| compound | breakdown field [kV/cm], measured |
|---|---|
| Ba0.4Sr0.6TiO3 (ceramic) | 243 |
| KAl2(AlSi3O10)(OH)2 (muscovite, intrinsic dielectric strength, clear mica, 0.020 mm thick, 298 K) | 3000 |
| Pb0.88La0.08ZrO3 (film, perovskite, about 260 nm thick film) | 1210 |